Values from experiment

Ge (for Si, 923 to 1173 K) by measurement -> diffusion prefactor D0 0.24 cm²/s
ZnSb (for Sb, 673 to 756 K) by measurement -> diffusion prefactor D0 30 cm²/s
Tl (for Tl, in the basal plane) by measurement -> diffusion prefactor D0 0.4 cm²/s
ZnO (for Zn, 1223 to 1653 K) by measurement -> diffusion prefactor D0 1.3 cm²/s
Fe (Im-3m, alpha, chemical diffusion, 1.9-3.6 at% Mo, for Mo, 1203 to 1533 K) by measurement -> diffusion prefactor D0 3.467 cm²/s
Nb0.5Ti0.5C (equimolar NbC-TiC solid solution, for Nb) by measurement -> diffusion prefactor D0 470 cm²/s
Al2O3 (R-3c, α, for Fe, 1473 to 1973 K) by measurement -> diffusion prefactor D0 3.6e-05 cm²/s
Ni0.801Cr0.199 (for Ni, 1313 to 1548 K) by measurement -> diffusion prefactor D0 1.6 cm²/s
Fe (γ, for Pt, 1223 to 1533 K) by measurement -> diffusion prefactor D0 1 cm²/s
Ti (polycrystal, β, second term (A2) of two-exponential fit, for Ta, 1187 to 1873 K) by measurement -> diffusion prefactor D0 0.0003 cm²/s
ZnS (self-diffusion, Zn pressure 1 atm, reassessed data, for Zn, 1200 to 1346 K) by measurement -> diffusion prefactor D0 3000000 cm²/s
Fe2O3 (polycrystal, α, for Fe, 1223 to 1323 K) by measurement -> diffusion prefactor D0 1300000 cm²/s
ZnTe (for Zn, 1060 to 1220 K) by measurement -> diffusion prefactor D0 0.01 cm²/s
Fe (γ, 1.0 at% C, for C, 1023 to 1573 K) by measurement -> diffusion prefactor D0 0.36 cm²/s
FeAl (Pm-3m, B2, approximate composition, for Fe) by measurement -> diffusion prefactor D0 41 cm²/s
Co0.58Al0.42 (Pm-3m, B2, for Co, 1273 to 1573 K) by measurement -> diffusion prefactor D0 184 cm²/s
Te (for Te, in the basal plane) by measurement -> diffusion prefactor D0 39000 cm²/s
Zr (β, chemical diffusion, solid solution range, for O, 1322 to 1473 K) by measurement -> diffusion prefactor D0 0.977 cm²/s
Si (interstitialcy mechanism, for Fe) by measurement -> diffusion prefactor D0 0.0062 cm²/s
U (polycrystal, gamma, for Nb, 1064 to 1375 K) by measurement -> diffusion prefactor D0 0.0487 cm²/s
Cu0.9719Ni0.0281 (polycrystal, for Ni, 1053 to 1310 K) by measurement -> diffusion prefactor D0 0.23 cm²/s
Si (for Pt) by measurement -> diffusion prefactor D0 160 cm²/s
Fe (gamma (fcc), for C) by measurement -> diffusion prefactor D0 0.23 cm²/s
Si (for P) by measurement -> diffusion prefactor D0 1.1 cm²/s